Experimental results

GeTe (FCC, shorter of two Ge-Te distances, for Ge-Te) by measurement -> bond length 2.8 Å
Ho (close-packed hexagonal, for Ho-Ho, 298 K) by measurement -> bond length 3.52 Å